| formula | activation energy of ionic conduction [eV], experimental |
|---|---|
| LiNbO3 (for Li) | 1.1 |
| Li6BaLa2Ta2O12 (for Li) | 0.4 |
| CsNO3 (below 154 C transition, 308 to 403 K) | 0.72 |
| Zr0.85Ca0.15O1.85 (cubic fluorite, extrinsic, intermediate temperatures, for O, 823 to 1473 K) | 1.3 |
| Gd0.1Ce0.9O1.95 (Fm-3m, ceramic, fluorite, high-temperature range, for O) | 0.61 |
| LiNaSO4 (α, approximate, high-temperature phase, for Li) | 0.64 |
| V2O5(H2O)0.5 (hydrous oxide, proton conduction, above 220 K transition, for H) | 0.3 |
| Li2WO4 (polycrystal, α, for Li, 957 to 1011 K) | 0.36 |
| Pb0.87Y0.13SnF4.13 (polycrystal, above the inflection at 435-475 K, from σT Arrhenius plot, for F) | 0.53 |
| Cu1.80Li0.20S (superionic, total ionic conduction, mixed Cu and Li cations, 628 K) | 0.59 |
| Li3BO3 (for Li) | 0.76 |
| ZrO2 (tetragonal, Y2O3-stabilised, approximate value, for O) | 0.9 |
| AgPS3 (amorphous, bulk glass, for Ag) | 0.4 |
| Sr8LaNd(PO4)4(SiO4)2F2 (ceramic, apatite, from Arrhenius plot of sigma*T, sintered 72-83% dense, for F) | 1.1 |
| KBr (Fm-3m, NaCl structure, 643 to 973 K) | 1.87 |
| La0.9Sr0.1Ga0.8Mg0.2O3 (ceramic, oxygen-deficient, O3-delta, for O) | 1.11 |